According to lab measurements, Nb (polycrystal, electron beam melted, recrystallised about 1100 C, 99.97% pure) has a Vickers hardness of 65 kgf/mm².

According to lab measurements, Au (film, hard unalloyed electrodeposit) has a Vickers hardness of 200 kgf/mm².

According to lab measurements, Pt (annealed) has a Vickers hardness of 39 kgf/mm².

According to lab measurements, Ni2Al3 has a Vickers hardness of 1000 kgf/mm².

In the laboratory, TiN (film, approximate value for hard coatings) shows a Vickers hardness of 2000 kgf/mm².

According to lab measurements, TiB2 has a Vickers hardness of 4000 kgf/mm².

According to lab measurements, NbMoTaTi (Im-3m, polycrystal, bcc, laser cladding deposited) has a Vickers hardness of 397 kgf/mm².

In the laboratory, TaC (50 g load) shows a Vickers hardness of 1800 kgf/mm².

According to lab measurements, Rh0.740Pt0.260 (40 mass% Pt, HV 5) has a Vickers hardness of 164 kgf/mm².

In the laboratory, Al2O3 (ceramic, HV30, cutting tool ceramic, 293 K) shows a Vickers hardness of 2400 kgf/mm².

According to lab measurements, CoFeNiMnV0.25 has a Vickers hardness of 213 kgf/mm².

According to lab measurements, Cr2O3 (R-3c, corundum structure, microhardness) has a Vickers hardness of 2300 kgf/mm².

In the laboratory, ZnSe shows a Vickers hardness of 107 kgf/mm².

In the laboratory, Fe72Cr8P13C7 (amorphous, 298 K) shows a Vickers hardness of 850 kgf/mm².

In the laboratory, WC (hexagonal, typical literature value) shows a Vickers hardness of 1800 kgf/mm².

According to lab measurements, UO2 (uraninite) has a Vickers hardness of 808 kgf/mm².